Laboratory data

composition, source, linear thermal expansion coefficient [10⁻⁶/K]
GeO2 (amorphous), measured, 7.1
"Fe2SiO4 (fayalite, Pbnm setting, along c, 293 to 1173 K)", measured, 11.9